{"formula": "CuTi2S4 (Fd-3m, spinel, 298 K)", "source": "experimental", "Seebeck coefficient [μV/K]": -12}
{"formula": "Al71Pd21Mn8 (quasicrystal, Co-doped, 298 K)", "source": "experimental", "Seebeck coefficient [μV/K]": 80}
{"formula": "Zn (along c, 273 K)", "source": "experimental", "Seebeck coefficient [μV/K]": 0.4}
{"formula": "CsBi4Te6 (1.5e+19 carriers per cm³, n-type, doped with 1.0% Te; carrier density measured at 267 K, 295 K)", "source": "experimental", "Seebeck coefficient [μV/K]": -27.3}
{"formula": "MnSi1.75 (higher manganese silicide, undoped p-type, typical hole density 2.0-2.5e21 cm-3, along a, 800 K)", "source": "experimental", "Seebeck coefficient [μV/K]": 190}
{"formula": "Cd (P63/mmc, polycrystal, hcp, approximate, 300 K)", "source": "experimental", "Seebeck coefficient [μV/K]": 2}
{"formula": "Eu (300 K)", "source": "experimental", "Seebeck coefficient [μV/K]": 24.5}
{"formula": "CuAlO2 (film, 2.7e+19 carriers per cm³, delafossite, p-type, c-axis oriented film, 298 K)", "source": "experimental", "Seebeck coefficient [μV/K]": 210}
{"formula": "CeCoSiH (broad maximum, approximate temperature, 110 K)", "source": "experimental", "Seebeck coefficient [μV/K]": 22}
{"formula": "Pb0.98Na0.02Te(MgTe)0.01 (1.1e+20 carriers per cm³, p-type, 298 K)", "source": "experimental", "Seebeck coefficient [μV/K]": 80}
{"formula": "Rb (Im-3m, bcc, 293.15 K)", "source": "experimental", "Seebeck coefficient [μV/K]": -8.26}
{"formula": "Ti (polycrystal, 950 K)", "source": "experimental", "Seebeck coefficient [μV/K]": -3}
{"formula": "Pb0.98Cd0.02Se (7.6e+19 carriers per cm³, face-centred cubic, n-type, 1% Sb-doped, 298 K)", "source": "experimental", "Seebeck coefficient [μV/K]": -55}
{"formula": "Sc (P63/mmc, α (hcp), along c, 298 K)", "source": "experimental", "Seebeck coefficient [μV/K]": -2.65}
{"formula": "Zr (older Pb reference scale, 200 K)", "source": "experimental", "Seebeck coefficient [μV/K]": 8.5}
{"formula": "Pd (200 K)", "source": "experimental", "Seebeck coefficient [μV/K]": -4.85}
{"formula": "Ni (99.98% pure, 273 K)", "source": "experimental", "Seebeck coefficient [μV/K]": -18}
{"formula": "Au (99.99% pure, 473 K)", "source": "experimental", "Seebeck coefficient [μV/K]": 2.6}
{"formula": "Cs (273 K)", "source": "experimental", "Seebeck coefficient [μV/K]": -0.8}
{"formula": "Al (273 K)", "source": "experimental", "Seebeck coefficient [μV/K]": -1.6}
{"formula": "CoSbS (polycrystal, 3.1e+17 carriers per cm³, undoped, n-type, 300 K)", "source": "experimental", "Seebeck coefficient [μV/K]": -565}
{"formula": "Bi1.94Sb0.01Te2.76Se0.29 (polycrystal, 4.2e+19 carriers per cm³, n-type, ball milled 10 h, hot pressed 420 C)", "source": "experimental", "Seebeck coefficient [μV/K]": -208}
{"formula": "InAs0.8P0.2 (polycrystal, n-type, carriers 5e16 to 5e17 per cm3, 773 K)", "source": "experimental", "Seebeck coefficient [μV/K]": -285}
{"formula": "Bi2S3 (Pnma, polycrystal, 1.1e+16 carriers per cm³, orthorhombic, undoped, n-type, printed as absolute value, 298 K)", "source": "experimental", "Seebeck coefficient [μV/K]": -550}
{"formula": "Sn (300 K)", "source": "experimental", "Seebeck coefficient [μV/K]": -1}
{"formula": "Rh7B3", "source": "experimental", "Seebeck coefficient [μV/K]": 0.3}
{"formula": "Ge0.85Mn0.15Te (polycrystal, 4.8e+21 carriers per cm³, rhombohedral, p-type, 298 K)", "source": "experimental", "Seebeck coefficient [μV/K]": 43.54}
{"formula": "Bi1.94Sb0.01Te2.76Se0.29 (polycrystal, 9.5e+19 carriers per cm³, n-type, ball milled 0.5 h, hot pressed 420 C)", "source": "experimental", "Seebeck coefficient [μV/K]": -120}
{"formula": "Ag (300 K)", "source": "experimental", "Seebeck coefficient [μV/K]": 1.51}
{"formula": "ScSi", "source": "experimental", "Seebeck coefficient [μV/K]": -5.2}
{"formula": "Cd (100 K)", "source": "experimental", "Seebeck coefficient [μV/K]": -0.05}
{"formula": "Cu2GeSe3 (1.7e+17 carriers per cm³, p-type, 298 K)", "source": "experimental", "Seebeck coefficient [μV/K]": 100}